Measured properties

formula, source, cohesive energy [kJ/mol]
Yb (enthalpy of formation of monatomic gas), experimental, 152
"Li (sublimation enthalpy at 298 K, 298 K)", experimental, 161
"Sr (sublimation enthalpy to monatomic gas at 298 K, 298 K)", experimental, 164.4
Ba (standard enthalpy of sublimation), experimental, 176
V (enthalpy of atomisation), experimental, 515
"Al (Fm-3m, fcc, atomisation enthalpy at 298 K, 298 K)", experimental, 324.3
"Li (standard enthalpy of atomisation, 298 K)", experimental, 161
Yb, experimental, 154
"Ce (atomisation enthalpy at 298 K, from standard state, 298 K)", experimental, 423
"V (enthalpy of atomisation at 298 K, 298 K)", experimental, 515
"Fe (standard atomisation enthalpy at 298 K, 298 K)", experimental, 418
"Yb (enthalpy of sublimation at 298 K, 298 K)", experimental, 155.6
Pu (0 K), experimental, 347
"BN (atomization enthalpy at 298 K, 298 K)", experimental, 1286.9
"Cr (standard atomisation enthalpy at 298 K, 298 K)", experimental, 397
"Ag (sublimation enthalpy at 25 C, 298 K)", experimental, 299.2
"Be (atomisation enthalpy at 298 K, 298 K)", experimental, 324.3
"Ti (hcp, atomisation enthalpy at 298 K, 298 K)", experimental, 471.1
Ca (heat of sublimation), experimental, 177.9
"Ga (sublimation enthalpy to atoms at 298 K, 298 K)", experimental, 273.6
S, experimental, 276.75
S (sublimation enthalpy), experimental, 277
Nd (standard enthalpy of atomisation), experimental, 328
Pb (atomisation enthalpy), experimental, 195